Values from experiment

Experiments find that HfTaZrNbMoTiB12 (P6/mmm, powder, AlB2 type, high-entropy solid solution, 0.32 wt% oxygen) has a unit cell of a = 3.092 Å, c = 3.315 Å.
Experiment gives Mn3O4 (I41/amd, hausmannite (α, tetragonal distorted spinel), 298 K) a unit cell of a = 5.763 Å.
Experiments find that Mg10Si3O14(OH)4 (superhydrous phase B, 300 K) has a unit cell of a = 5.107 Å.
Experiments find that Rb3TbF7 (cubic, (NH4)3ZrF7 type) has a unit cell of a = 9.408 Å.